According to lab measurements, Zn(NH3)CO3 has a unit cell of a = 9.145 Å, b = 7.596 Å, c = 5.498 Å.
According to lab measurements, Ca2Ge (orthorhombic) has a unit cell of a = 9.069 Å, b = 7.734 Å, c = 4.834 Å.
According to lab measurements, MoO(OTeF5)4 (107 K) has a unit cell of a = 9.938 Å, b = 10.22 Å, c = 9.097 Å.
In the laboratory, GaCl3 (triclinic) shows a unit cell of a = 6.94 Å, b = 6.84 Å, c = 6.82 Å.